Experiments find that MnCO3 (rhodochrosite) has a density of 3.72 g/cm³.
Experiment gives Fe4(SO4)6(H2O)15 (kornelite) a density of 2.3 g/cm³.
Experiment gives Al3(PO4)2(OH)3(H2O)5 (wavellite, specific gravity of mineral) a density of 2.3 g/cm³.
Experiment gives SiO2 (coesite) a density of 2.91 g/cm³.
Experiments find that Ni(NO3)2(H2O)6 has a density of 2.1 g/cm³.
Experiments find that FeTi2S4 (heideite) has a density of 3.95 g/cm³.
Experiment gives Sn4Cl2Te7 a density of 6.15 g/cm³.
Experiments find that Sn (gray) has a density of 5.77 g/cm³.
Experiments find that Li3AlAs2 (orthorhombic, calculated from lattice parameters) has a density of 3.048 g/cm³.
Experiment gives EuGa2P2 (monoclinic, calculated from X-ray cell, 100 K) a density of 5.398 g/cm³.
Experiments find that W (polycrystal, sintered bar) has a density of 19.3 g/cm³.
Experiments find that CuCl (γ) has a density of 4.136 g/cm³.